Table 2. Band gap of some solids
Material	Eg (eV)
ScPt2	0
Sc2O3	6.0